compound	melting point (experimental) [°C]
Pb2V2O7	720
UO2Cl2	577
MgAl1.8O3.7 (spinel)	2135
Pr (β)	931
Na2S2O3(H2O)5 (semi-congruent (incongruent, to lower hydrate))	48
Nb5Si3 (tetragonal)	2480
Na5B2P3O13 (congruent)	747
SnCl2 (orthorhombic)	246
PuGa4 (Imma, Al4U type, incongruent)	420
SiC (incongruent (peritectic))	2827
Y3Al5O12 (Ia-3d, garnet, doped with 1 at% Nd)	1970
Co2TiO4 (cubic)	1575
MnO (Fm-3m, NaCl type)	1775
Rb3BeF5	725
KCr(SO4)2(H2O)12 (incongruent)	89
NH3OHCl (solid)	150.5
Nb3Si (P42/n, Ti3P type, incongruent, peritectic)	1920
Xe2F3AsF6 (monoclinic)	99
Sr(OH)2(H2O)8	88
P3N3F6	26
Mn (δ)	1245
NbCl5	206
CO (solid)	-205.06
RhAs3 (Im-3, skutterudite)	997
FeSn2 (incongruent)	496
NH4HCO3 (decomposition listed from 36-40 C)	107.5
Al (freezing point, IPTS-68 scale)	660.37
CaFeSi2O6 (hedenbergite composition, after transformation at 965 C to wollastonite-ferrosilite solid solution)	1202
NaAlSiO4 (congruent)	1526
PuCl3	765
XeF6 (solid)	49.6
Cu6La	913